formula	unit cell (measured)
Na2SrAl4(PO4)4(OH)4 (natropalermoite, orthorhombic)	a = 11.485 Å, b = 16.249 Å, c = 7.293 Å
(NH4)2PbFe(NO2)6 (J2_1 or related cubic structure)	a = 10.39 Å
Th(MoO4)2 (β (orthorhombic, low-temperature))	c = 14.46 Å
Cu(UO2)2(PO4)2(H2O)8 (metatorbernite)	a = 6.96 Å, c = 8.62 Å
CeRu3B2 (P6/mmm, hexagonal CeCo3B2 type)	a = 5.523 Å
Ni3V (I4/mmm, D022)	a = 3.542 Å, c = 7.173 Å
La0.6Ba0.4Fe0.04Mn0.96O3 (R-3c, powder, rhombohedral perovskite)	a = 5.532 Å, c = 13.543 Å
Ba7In2Sb6 (cubic, 120 K)	a = 10.476 Å
Si (approximate, rounded value)	a = 5.4 Å
NaSmGeO4	a = 5.27 Å, b = 11.7 Å, c = 6.5 Å
Au0.505Zn0.495 (Pm-3m, β', CsCl (B2) type, 298 K)	a = 3.128 Å
Co19Zr5P12 (P-62m)	a = 11.885 Å, c = 3.596 Å